Reported measurements

Experiments find that Nb0.95Zr0.05 (β, arc-melted, quenched from above 1600 C) has a unit cell of a = 3.318 Å. Experiments find that Zr2Ni (I4/mcm, CuAl2 type) has a unit cell of a = 6.47 Å, c = 5.24 Å. Experiment gives Eu5Sn3S12 (orthorhombic Pm2_1b) a unit cell of a = 3.924 Å, b = 11.509 Å, c = 20.219 Å. Experiment gives CdTm4S7 (monoclinic) a unit cell of c = 11.42 Å. Experiments find that Rb2ZnF4 (I4/mmm, K2NiF4 type) has a unit cell of a = 4.104 Å, c = 13.28 Å. Experiments find that BaMg2Si2 (I4/mmm, ThCr2Si2 type) has a unit cell of a = 4.65 Å, c = 11.09 Å. Experiment gives SnS (orthorhombic) a unit cell of a = 4.339 Å, b = 11.202 Å, c = 3.988 Å. Experiments find that La2O3 (Ia-3, powder, cubic, minority phase in V-Fe-Ti-Cr-La alloy, 2 at% La, 298 K) has a unit cell of a = 11.286 Å. Experiment gives CaZrO3 (ceramic, orthorhombic, 1.5 mol% SiO2 added) a unit cell of a = 5.59 Å, b = 5.762 Å, c = 8.015 Å. Experiments find that (K0.8Na0.05Rb0.06)2(Al0.6Li0.4)4(Li0.9)2(Al0.4Si3.6)2O20((OH)0.24F0.75)4 (lepidolite 2M1) has a unit cell of a = 5.209 Å, b = 9.053 Å, c = 20.185 Å. Experiment gives NaN3 (α) a unit cell of a = 6.211 Å, b = 3.658 Å, c = 5.323 Å. Experiment gives KAlSi3O8 (microcline) a unit cell of a = 8.582 Å, b = 12.964 Å, c = 7.222 Å. Experiments find that Ag3Al (Im-3m, β, A2, high-temperature phase) has a unit cell of a = 3.24 Å. Experiment gives CsHSO4 (powder, III) a unit cell of a = 7.304 Å, b = 5.81 Å, c = 5.491 Å. Experiments find that Be (hP2) has a unit cell of a = 2.28 Å. Experiments find that Ba6Cu11F34 (triclinic cell) has a unit cell of a = 7.49 Å, b = 10.031 Å, c = 10.271 Å. Experiment gives CeNi12B6 (298 K) a unit cell of c = 11.13 Å. Experiments find that La1.85Sr0.15Cu0.7Ni0.3O4 (powder, tetragonal) has a unit cell of a = 3.797 Å, c = 13.046 Å. Experiments find that Mn2GeS4 (orthorhombic) has a unit cell of b = 7.454 Å. Experiment gives K3P3O6S3 a unit cell of a = 8.013 Å, b = 11.088 Å, c = 13.627 Å. Experiment gives CsNO3 (Pm-3m, cubic B2, high-temperature phase above 151.5 C) a unit cell of a = 4.49 Å. Experiments find that Ca5(PO4)3F (P63/m, fluorapatite, 298 K) has a unit cell of a = 9.368 Å, c = 6.884 Å. Experiments find that GdBa2Cu3O7 (powder, sintered at 800 C, impurity phases present) has a unit cell of a = 3.894 Å, b = 3.905 Å, c = 11.66 Å. Experiments find that LiMnPO4 (olivine) has a unit cell of a = 6.1 Å, b = 10.46 Å, c = 4.744 Å.